Measured properties

Q: What vacancy migration energy has been measured for KCl (for K)?
A: 16.4 kcal/mol.

Task: give the experimental result for CsBr (for Cs).
Answer: vacancy migration energy 13 kcal/mol